Reported measurements

## Na
Experimental results
bulk modulus: 7.6 GPa

## NaClO3 (cubic, from single-crystal elastic constants, 293 K)
Experimental results
bulk modulus: 25.6 GPa